{"formula": "Pd2OCl2 (I41/amd, for Pd-O)", "source": "experimental", "bond length [Å]": 2.003}
{"formula": "MgAl2O4 (Fd-3m, spinel, tetrahedral site, for Mg-O, 1503 K)", "source": "experimental", "bond length [Å]": 1.928}
{"formula": "CaAl4O7 (C2/c, shortest, Al(1) site, for Al-O)", "source": "experimental", "bond length [Å]": 1.715}
{"formula": "PrNiO3 (R-3c, powder, rhombohedral perovskite, above 773 K, for Ni-O)", "source": "experimental", "bond length [Å]": 1.94}
{"formula": "UOs2 (Fd-3m, MgCu2 type (C15), for U-Os, 297 K)", "source": "experimental", "bond length [Å]": 3.1148}
{"formula": "Lu3Fe5O12 (Ia-3d, garnet, octahedral site, for Fe-O)", "source": "experimental", "bond length [Å]": 2.019}
{"formula": "Fe (Im-3m, α, bcc, for Fe-Fe, 1183 K)", "source": "experimental", "bond length [Å]": 2.515}
{"formula": "Rh2O3 (Pbcn, II, orthorhombic Pbna, shortest of six Rh-O distances, for Rh-O, 298 K)", "source": "experimental", "bond length [Å]": 1.985}
{"formula": "SiO2 (P42/mnm, stishovite, mean of six Si-O in SiO6 octahedron, for Si-O)", "source": "experimental", "bond length [Å]": 1.774}
{"formula": "Lu3Ga5O12 (Ia-3d, garnet, shorter of the two dodecahedral-site bond lengths, for Lu-O)", "source": "experimental", "bond length [Å]": 2.303}
{"formula": "BaNiNd2O5 (Immm, shortest of three distances, for Nd-O)", "source": "experimental", "bond length [Å]": 2.35}
{"formula": "Zn(N2H4)2Cl2 (C2/m, for Zn-Cl)", "source": "experimental", "bond length [Å]": 2.58}
{"formula": "SrSi2 (P4332, SrSi2 type, for Si-Si)", "source": "experimental", "bond length [Å]": 2.41}
{"formula": "Cu(NH3)2(SCN)2 (Pnma, average of four bonds, for Cu-N)", "source": "experimental", "bond length [Å]": 2.04}
{"formula": "K2Mo8O16 (Mo(2)-O(2), regular clusters, for Mo-O)", "source": "experimental", "bond length [Å]": 2.032}
{"formula": "V2O3 (corundum, shortest V-V, across shared octahedral face, paramagnetic metallic phase, for V-V, along c, 298 K)", "source": "experimental", "bond length [Å]": 2.7}
{"formula": "NaBr (for Na-Br)", "source": "experimental", "bond length [Å]": 2.95}
{"formula": "As4S4 (realgar, for As-S)", "source": "experimental", "bond length [Å]": 2.21}
{"formula": "Co(NH3)4(NO2)2NO3(H2O) (P212121, trans isomer, N of nitro group, for Co-N)", "source": "experimental", "bond length [Å]": 1.94}
{"formula": "NH4IBrCl (Pnma, for I-Br)", "source": "experimental", "bond length [Å]": 2.5}
{"formula": "Ca2SiO4 (γ, mean of distances under 3 A, for Ca-O)", "source": "experimental", "bond length [Å]": 2.37}
{"formula": "EuNi2P2 (I4/mmm, ThCr2Si2 type, for P-P)", "source": "experimental", "bond length [Å]": 2.37}
{"formula": "Cr2Al (I4/mmm, tI6, for Al-Cr)", "source": "experimental", "bond length [Å]": 2.641}
{"formula": "C (graphite, for C-C, 298 K)", "source": "experimental", "bond length [Å]": 1.42}
{"formula": "Na2SiO3 (average, non-bridging O, for Si-O)", "source": "experimental", "bond length [Å]": 1.57}
{"formula": "Ho (P63/mmc, α, hcp (Mg type), mean over the 12 near neighbours, for Ho-Ho, 298 K)", "source": "experimental", "bond length [Å]": 3.53}
{"formula": "PrO (for Pr-O)", "source": "experimental", "bond length [Å]": 2.52}
{"formula": "PuBi (Fm-3m, NaCl type, for Pu-Bi)", "source": "experimental", "bond length [Å]": 3.18}
{"formula": "Ca2CuO3 (within the CuO2 dumbbells, for Cu-O)", "source": "experimental", "bond length [Å]": 1.96}
{"formula": "CoO (Fm-3m, NaCl structure, for Co-O)", "source": "experimental", "bond length [Å]": 2.12}
{"formula": "RuP2 (Pnnm, marcasite/loellingite type, two of the six cation-anion bonds, for Ru-P, 298 K)", "source": "experimental", "bond length [Å]": 2.347}
{"formula": "WSe2 (CdX2 type (layered), for W-Se)", "source": "experimental", "bond length [Å]": 2.526}